## Sb (R-3m, Sb-I (hR6-As type), to Sb-IV, monoclinic incommensurate host-guest structure, 298 K)
Experimental results
transition pressure: 8.2 GPa